Laboratory data

Q: What bulk modulus has been measured for MgCO3 (R-3c, magnesite)?
A: 114 GPa.

Q: What bulk modulus has been measured for FeF2 (P42/mnm, rutile, isothermal, 298 K)?
A: 100 GPa.

Task: give the experimental result for BaBr2.
Answer: bulk modulus 38.6 GPa

Q: What bulk modulus has been measured for FeF2 (P42/mnm, rutile, isothermal)?
A: 99.6 GPa.

Q: What bulk modulus has been measured for C (graphite)?
A: 35.8 GPa.

Q: What bulk modulus has been measured for BaF2 (isothermal, 298 K)?
A: 56.82 GPa.

Task: give the experimental result for MnO (adiabatic, 400 K).
Answer: bulk modulus 146.9 GPa

Q: What bulk modulus has been measured for La (Fm-3m, fcc)?
A: 23.1 GPa.

Q: What bulk modulus has been measured for ZnAl2O4 (Fd-3m, powder, spinel, isothermal, 2nd-order Birch-Murnaghan fit, K'=4 fixed, 500 K)?
A: 192 GPa.

Q: What bulk modulus has been measured for NaCl (Fm-3m, polycrystal, halite, adiabatic, polycrystalline average, 298 K)?
A: 25 GPa.

Task: give the experimental result for Ni (293 K).
Answer: bulk modulus 185 GPa

Task: give the experimental result for Kr (solid, zero-temperature value, 0 K).
Answer: bulk modulus 3.45 GPa

Q: What bulk modulus has been measured for LaF3?
A: 104.9 GPa.

Task: give the experimental result for RbBr (derived from single-crystal elastic constants, 300 K).
Answer: bulk modulus 13.4 GPa

Q: What bulk modulus has been measured for FeCO3 (R-3c, siderite, adiabatic)?
A: 123.7 GPa.

Task: give the experimental result for Mg0.94Fe0.06SiO3 (Pbca, orthorhombic pyroxene, adiabatic, 298 K).
Answer: bulk modulus 102.3 GPa

Q: What bulk modulus has been measured for Ti (α)?
A: 114 GPa.

Q: What bulk modulus has been measured for MgO (Fm-3m, rock salt, isothermal, from single-crystal elastic constants, 300 K)?
A: 159.9 GPa.

Task: give the experimental result for Ge.
Answer: bulk modulus 75 GPa

Q: What bulk modulus has been measured for Fe (bcc)?
A: 170 GPa.

Task: give the experimental result for TmSe0.32Te0.68 (adiabatic, initial value at zero pressure).
Answer: bulk modulus 35 GPa

Q: What bulk modulus has been measured for MgAl7O11.5 (Fd-3m, spinel, adiabatic, 298 K)?
A: 216 GPa.

Task: give the experimental result for I8Si46 (Si-46 clathrate).
Answer: bulk modulus 95 GPa

Task: give the experimental result for Sn (tetragonal, adiabatic, 423 K).
Answer: bulk modulus 53.2 GPa